Values from experiment

Measurements on CdI2 yield a melting point of 383 °C.